Measured properties

As measured, W is found to have a melting point of 3691 K. Ag2Se (cubic (B23)) was studied experimentally, and its melting point equals 1163 K. AlB12 was studied experimentally, and its melting point equals 2473 K. Sc was studied experimentally, and its melting point equals 1795 K. As measured, SnGeS3 (incongruent) is found to have a melting point of 880 K. Fe2Hf (P63/mmc, MgNi2 type, congruent) was studied experimentally, and its melting point equals 2083 K. SF6 (triple point) was studied experimentally, and its melting point equals 222.5 K. As measured, Al2Gd is found to have a melting point of 1798 K. KHF2 (cubic) was studied experimentally, and its melting point equals 512 K. As measured, Pb (Fm-3m, fcc) is found to have a melting point of 600.65 K. Rb2Te4O9 was studied experimentally, and its melting point equals 703 K. Au (freezing point, IPTS-68 assigned value) was studied experimentally, and its melting point equals 1337.6 K. As measured, CO (solid, triple point) is found to have a melting point of 68.13 K. K2Si2O5 was studied experimentally, and its melting point equals 1309 K. MnSiO3 was studied experimentally, and its melting point equals 1564 K. As measured, Gd (cI) is found to have a melting point of 1585 K. TiC was studied experimentally, and its melting point equals 3210 K. Ta2Be17 (rhombohedral) was studied experimentally, and its melting point equals 2261 K. H2 (solid, triple point, normal hydrogen (75% ortho)) was studied experimentally, and its melting point equals 13.95 K. As measured, S is found to have a melting point of 391.75 K. B4C was studied experimentally, and its melting point equals 2700 K. Mg2Ni was studied experimentally, and its melting point equals 1032 K. As measured, Fe (Im-3m, bcc) is found to have a melting point of 1805 K. As measured, Y2O3 is found to have a melting point of 2711 K. Al23O27N5 was studied experimentally, and its melting point equals 2410 K. Fe (polycrystal, ingot iron, 99.9% plus) was studied experimentally, and its melting point equals 1808 K. As measured, Ta2O5 (tetragonal) is found to have a melting point of 2160 K. Ru (P63/mmc, hcp) was studied experimentally, and its melting point equals 2607 K. As measured, H2 (solid, approximate value) is found to have a melting point of 14 K. Tb (cI) was studied experimentally, and its melting point equals 1630 K. As measured, SrB6 is found to have a melting point of 2505 K. Hf was studied experimentally, and its melting point equals 2470 K.